| compound | unit cell, lab-measured |
|---|---|
| Ba0.5K0.5BiO2.818 (polycrystal, cubic perovskite) | a = 4.283 Å |
| LiTiS2 | a = 3.455 Å, c = 6.195 Å |
| Ti (Im-3m, β, 1411 K) | a = 3.321 Å |
| CaZn2(PO4)2(H2O)2 (parascholzite) | a = 17.864 Å, b = 7.422 Å, c = 6.67 Å |
| VO2 (monoclinic) | a = 5.346 Å, b = 4.518 Å, c = 5.739 Å |
| Cu2ZnSiS4 (orthorhombic) | c = 6.137 Å |
| YAl3 (R-3m, powder, BaPb3 type) | a = 6.195 Å, c = 21.137 Å |
| Cu3Se2 (umangite) | a = 6.4 Å, c = 4.28 Å |
| MgMn2O4 (distorted spinel) | a = 8.07 Å, c = 9.28 Å |
| Hg (R-3m, α, hexagonal axes) | a = 3.465 Å, c = 6.677 Å |
| USnCo (P-62m, Fe2P type) | a = 7.145 Å, c = 4.001 Å |
| Dy6Al3.33Se14 (hexagonal Ce6Al3.33S14 type) | a = 9.98 Å, c = 6.18 Å |